The band gap of LiH3(SeO3)2 is about 4.9 eV.

For V3O5, E_g = 0.62 eV.